Reported measurements

Ti0.44Al0.56 (Al-rich TiAl) by measurement -> elastic constant C12 72 GPa
Al (fcc) by measurement -> elastic constant C12 61 GPa